Laboratory data

Experiments find that YBa2Cu3O6.05 (P4/mmm, powder, tetragonal, 298 K) has a unit cell of a = 3.859 Å, c = 11.771 Å.
Experiment gives Al (powder, low precision, from single 200 ring radius) a unit cell of a = 4.07 Å.